{"formula": "MgO (cubic)", "source": "lab-measured", "density [g/cm³]": 3.6}
{"formula": "Th(NO3)4(HNO3)2(H2O)3 (monoclinic)", "source": "lab-measured", "density [g/cm³]": 2.46}